Experiment gives LuAlO3 (orthorhombic, metastable phase) a unit cell of a = 5.101 Å, b = 5.332 Å, c = 7.3 Å.
Experiment gives YBa2Cu3O6.1 (film, c-axis film on YSZ, vacuum annealed, oxygen content estimated from XRD) a unit cell of c = 11.82 Å.
Experiments find that CsO2 (I4/mmm, C11, CaC2 type, face-centred tetragonal cell) has a unit cell of a = 6.25 Å.
Experiment gives Al2TiO5 (pseudobrookite) a unit cell of a = 9.429 Å, b = 9.636 Å, c = 3.591 Å.